compound & method & density [g/cm³] \\
\hline
Ca2Si3O7(OH)2(H2O) (gyrolite, natural mineral, Böhmisch-Leipa) & experiment & 2.397 \\
Al (at STP) & experiment & 2.698 \\